Values from experiment

| formula | electron mobility [cm²/(V s)], measured |
|---|---|
| ZnS (purest available material, drift, 300 K) | 180 |
| GaAs (film, 1.1e+19 carriers per cm³, n-type, Sn-doped) | 1200 |
| In0.52Ga0.48As (4.6e+16 carriers per cm³, n-type, undoped, 300 K) | 7640 |
| C (diamond, Hall, 300 K) | 660 |
| ZnO (film, 1.1e+17 carriers per cm³, n-type, c-axis-oriented epitaxial film on sapphire, in the basal plane, Hall, 80 K) | 10.7 |
| AlAs (F-43m, 1e+19 carriers per cm³, zincblende, approximate, doping about 1e19 cm-3, 300 K) | 40 |
| Si0.9959C0.0041 (film, P-doped, tensile strained, about 1e19 cm-3 interstitial C, Hall, 298 K) | 854 |
| GaAs (undoped, low-resistivity tail part of melt-grown crystal, Hall, 300 K) | 7000 |
| AgCl (photoelectrons, Hall, 298 K) | 51 |
| Ge (Fd-3m, diamond, high purity, 300 K) | 3900 |
| SnO2 (film, n-type) | 44 |
| GaAs (F-43m, zincblende, donor density about 1e15 cm-3, 77 K) | 150000 |
| BiI3 (rhombohedral) | 680 |
| AgCl (Hall, 89 K) | 370 |
| ZnO (film, 1.7e+16 carriers per cm³, as-grown epitaxial MBE film on c-plane sapphire, Hall, 298 K) | 26.4 |
| InP (pure, 300 K) | 6000 |
| GaAs0.967Sb0.033 (film, 1.1e+16 carriers per cm³, vapour-grown epitaxial single crystal, 300 K) | 5370 |
| ZnO (film, n-type polycrystalline sputtered film, limited by crystallite boundary scattering, Hall) | 0.4 |
| Xe (solid, low-field, 161 K) | 4500 |
| GaSb (film, 1.5e+15 carriers per cm³, Te-doped n-type, 3.5 um film on GaAs, 300 K) | 3000 |
| Ce0.050Co4Sb12 (6e+19 carriers per cm³, filled skutterudite, n-type, Hall, 298 K) | 55 |
| Ba8.00Ga15.80Cu0.020Sn30.11 (I-43m, 3.3e+19 carriers per cm³, type-VIII clathrate, n-type, Hall, 300 K) | 51.2 |
| Ge (p-type sample, minority-carrier drift, zero pressure, drift, 298 K) | 3830 |
| GaAs (F-43m, zincblende, n-type, resistivity 10 ohm cm, 300 K) | 5000 |